Laboratory data

GaAs (double acceptor, -/-- level, for Ga antisite on As site) by measurement -> defect level above the valence band 203 meV
CdTe (acceptor, substitutional, for Li) by measurement -> defect level above the valence band 57.8 meV